Values from experiment

Q: What formation enthalpy has been measured for BeF2 (298 K)?
A: -1011.7 kJ/mol.